Measured properties

Q: What heat of adsorption has been measured for Pt (per O atom relative to free atom, averaged, densest face, for O)?
A: 84 kcal/mol.